Laboratory data

## BaB2O4 (at 354.7 nm, β, in the basal plane, 293 K)
Experimental results
refractive index: 1.7

## CaCO3 (at 589 nm, orthorhombic, least principal value, 298 K)
Experimental results
refractive index: 1.53

## Na4Al3Si3O12Cl (at 589 nm, sodalite, mean value)
Experimental results
refractive index: 1.48

## PbCO3 (at 527 nm, cerussite, least principal value)
Experimental results
refractive index: 1.8164

## Cu(UO2)2(AsO4)2(H2O)12 (at 589 nm, zeunerite, in the basal plane)
Experimental results
refractive index: 1.61

## ZnS (polycrystal, at 1000 nm, CVD, 298 K)
Experimental results
refractive index: 2.2923

## ZnO (at 4000 nm, along c, 298 K)
Experimental results
refractive index: 1.9068

## HCaPO4(H2O)2 (at 589 nm, least principal value)
Experimental results
refractive index: 1.539

## (UO2)6SO4(OH)10(H2O)5 (at 589 nm, meta-uranopilite, middle principal value)
Experimental results
refractive index: 1.76

## NH4HCO3 (at 589 nm, teschemacherite, least principal value)
Experimental results
refractive index: 1.4227

## Ca4(PO4)2O (P21, at 589 nm, monoclinic (hilgenstockite), middle principal value)
Experimental results
refractive index: 1.645

## Sr0.25Ba0.75Nb2O6 (at 633 nm, tetragonal tungsten bronze, in the basal plane, 298 K)
Experimental results
refractive index: 2.314

## NaCa5H4(AsO4)5(H2O)4 (at 589 nm, mcnearite, greatest principal value)
Experimental results
refractive index: 1.572

## SiO2 (amorphous, at 3000 nm, fused silica)
Experimental results
refractive index: 1.4185

## AlN (at 300 nm)
Experimental results
refractive index: 2.28

## Li2Si2O5 (Cc, at 589 nm, least principal value)
Experimental results
refractive index: 1.547

## Fe3Al2(SiO4)3 (Ia-3d, at 589 nm, almandine)
Experimental results
refractive index: 1.83

## Ni (at 10600 nm, 298 K)
Experimental results
refractive index: 7.44

## Bi4Ti3O12
Experimental results
refractive index: 2.59

## NiCl2(H2O)6 (at 589 nm, nickelbischofite, least principal value)
Experimental results
refractive index: 1.589

## Hg(CN)2 (I-42d, at 589 nm, in the basal plane)
Experimental results
refractive index: 1.645

## BeAl2O4 (at 589 nm, chrysoberyl, least principal value)
Experimental results
refractive index: 1.746

## ZrSiO4 (at 589 nm, zircon, approximate value, along c)
Experimental results
refractive index: 1.968

## Mn3Al2Si3O12 (at 589 nm, spessartine)
Experimental results
refractive index: 1.804